Values from experiment

| compound | size of the conduction band offset [eV], experimental |
|---|---|
| AlN (with GaN, AlN's edge is higher) | 2.1 |
| Al2O3 (film, ALD film, with Ge, Al2O3's edge is higher) | 2.1 |
| InP ((001) face, with SrF2) | 3.5 |
| GaAs ((110) face, amorphous Si on GaAs(110), with Si, GaAs's edge is higher) | 0.19 |
| SiO2 (amorphous, film, approximate, with Si, SiO2's edge is higher) | 3.2 |
| Sb2Se3 (film, from valence band offset and separately derived band gaps, with CdS, Sb2Se3's edge is higher) | 0.01 |
| ZnO (with HfO2, HfO2's edge is higher) | 2.3 |
| Si (polycrystalline Si on amorphous SiO2, with SiO2, SiO2's edge is higher) | 3.2 |
| InAs (with AlSb, 298 K) | 1.4 |
| SiO2 (thermal oxide on Si, with Si, SiO2's edge is higher) | 3.2 |
| In0.5Ga0.5As (n-P heterojunction, with GaSb0.72As0.28) | 0.48 |
| SiC (P63mc, 4H, with SiO2, SiO2's edge is higher) | 2.7 |
| SiC (P63mc, (0001) face, 4H, with SiO2, SiO2's edge is higher) | 2.7 |
| CdS (film, with Cu2ZnSnS4, Cu2ZnSnS4's edge is higher) | 0.13 |
| (HfO2)0.282(Al2O3)0.718 (film on (-201) Ga2O3, with Ga2O3, (HfO2)0.282(Al2O3)0.718's edge is higher) | 1.5 |
| In0.52Al0.48As (lattice-matched, type II, with InP, In0.52Al0.48As's edge is higher) | 0.25 |